Laboratory data

composition & method & Néel temperature [K] \\
\hline
DyCd6 (powder) & experiment & 18 \\